Laboratory data

- Ti0.5Nb0.3Ta0.2 (approximate): superconducting temperature (lab-measured) 9.1 K
- Hf12.5Ta12.5W12.5Pt12.5Re50 (I-43m, α-Mn type): superconducting temperature (lab-measured) 2.4 K